Measured properties

As measured, PbTiO3 (macedonite, tetragonal) is found to have a unit cell of a = 3.889 Å.
FeP (orthorhombic) was studied experimentally, and its unit cell equals a = 5.193 Å, c = 3.099 Å.
Y3FeB7 (Y3FeB7 type, 298 K) was studied experimentally, and its unit cell equals b = 15.658 Å.
As measured, U3Bi4 (I-43d, Th3P4 type) is found to have a unit cell of a = 9.36 Å.
As measured, TbB6 (cubic) is found to have a unit cell of a = 4.102 Å.
CaMg(PO4)F (isokite) was studied experimentally, and its unit cell equals a = 6.909 Å, b = 8.746 Å, c = 6.518 Å.
As measured, Sr8BiNa(PO4)6F2 (P63/m, apatite) is found to have a unit cell of a = 9.733 Å, c = 7.29 Å.
As measured, Gd6Cu8Ge8 (Gd6Cu8Ge8 type) is found to have a unit cell of a = 14 Å, b = 6.655 Å, c = 4.223 Å.
As measured, Mg(UO2)2(P0.818As0.182O4)2(H2O)10 (saléeite, natural mineral, As:P = 1:4.5) is found to have a unit cell of a = 6.98 Å, c = 19.813 Å.
As measured, Na1.2K2.8Al4Si14O36(H2O)14.4 (zeolite T) is found to have a unit cell of a = 13.21 Å, c = 7.58 Å.
As measured, Tl2Ba2CuO6 (polycrystal, 2201, oxygen-variable, furnace cooled in air from 860 C) is found to have a unit cell of a = 5.454 Å, b = 5.503 Å, c = 23.24 Å.
As measured, C60 (hexagonal closest packed) is found to have a unit cell of a = 10.02 Å, c = 16.39 Å.
Nb0.82Rh0.18 (α-Nb) was studied experimentally, and its unit cell equals a = 3.245 Å.
TaC0.70 (Fm-3m, B1, Ta-rich phase boundary) was studied experimentally, and its unit cell equals a = 4.41 Å.
As measured, CdBr0.6(OH)1.4 (R-3m, CdCl2 type) is found to have a unit cell of a = 3.58 Å, c = 17.55 Å.
ErFe8.6Mn3.4 (I4/mmm, polycrystal, ThMn12 type, nominal composition, 298 K) was studied experimentally, and its unit cell equals a = 8.458 Å, c = 4.753 Å.
PbPt3 (Pm-3m, L1_2 (AuCu3 type)) was studied experimentally, and its unit cell equals a = 4.04 Å.
As measured, NaCN (Fm-3m, rock salt) is found to have a unit cell of a = 5.84 Å.
FeCl2 (R-3m, CdCl2 type, 298 K) was studied experimentally, and its unit cell equals a = 3.593 Å, c = 17.6 Å.
AgBiSe2 (high-temperature phase) was studied experimentally, and its unit cell equals a = 5.82 Å.
As measured, Sr8Fe8O23 (I4/mmm, tetragonal oxygen-vacancy-ordered perovskite) is found to have a unit cell of a = 10.929 Å, c = 7.698 Å.
As measured, Gd3Co2Ge4 (Tb3Co2Ge4 type, monoclinic, gamma = 107.84 deg) is found to have a unit cell of b = 8.059 Å, c = 4.177 Å.
GaSb (F-43m, zincblende, 300 K) was studied experimentally, and its unit cell equals a = 6.094 Å.
Ag3Pb10Sb8As11S40 (barikaite) was studied experimentally, and its unit cell equals a = 8.533 Å.
As measured, Mg5Er6Si5O24 (Ia-3d) is found to have a unit cell of a = 12.08 Å.
As measured, FeSO4 is found to have a unit cell of a = 5.26 Å, b = 8.012 Å, c = 6.452 Å.
As measured, Tl2Ba2CuO6 (Tl-2201, tetragonal) is found to have a unit cell of a = 3.9 Å, c = 23.2 Å.
SrCdSnSe4 (orthorhombic) was studied experimentally, and its unit cell equals a = 21.891 Å, b = 21.895 Å, c = 13.541 Å.
As measured, UO2Mo2O7(H2O)3 (iriginite) is found to have a unit cell of b = 12.87 Å.
As measured, As2S3 (orpiment, mP20) is found to have a unit cell of a = 4.25 Å, b = 9.59 Å, c = 12.22 Å.
K2ZrF6 (monoclinic) was studied experimentally, and its unit cell equals a = 6.58 Å, b = 11.4 Å, c = 6.94 Å.
Ca3N2 (hexagonal) was studied experimentally, and its unit cell equals a = 3.533 Å, c = 4.11 Å.